Measured properties

Ti (P63/mmc, hcp (α), along c, 500 K) was studied experimentally, and its resistivity equals 89.3 μΩ cm.